Laboratory data

Experiment gives Ca2AlF7 (Ca2AlF7 type) a unit cell of a = 7.685 Å, b = 6.998 Å, c = 9.549 Å.
Experiment gives Hg3S2Cl2 (β, indexed as primitive cubic) a unit cell of a = 17.925 Å.
Experiments find that EuAuP (P63/mmc, powder, Ni2In type) has a unit cell of a = 4.313 Å, c = 8.258 Å.
Experiment gives HoFe11Ti (I4/mmm, ThMn12 type) a unit cell of a = 8.47 Å, c = 4.77 Å.